Reported measurements

When Fe (Im-3m, bcc, fully ordered ferromagnetic state, for W) is measured, the activation energy of diffusion is 312 kJ/mol. Researchers measured Ti (polycrystal, β, for Pu, 1173 to 1400 K) and found that its activation energy of diffusion is 64.1 kJ/mol. Researchers measured Ag0.9255Sn0.0745 (polycrystal, for Ag, 973 to 1123 K) and found that its activation energy of diffusion is 154.9 kJ/mol. Researchers measured La0.6Sr0.4CoO3 (film, perovskite, approximate, bulk of grains, oxygen-deficient, below 800 C, for Sm) and found that its activation energy of diffusion is 340 kJ/mol.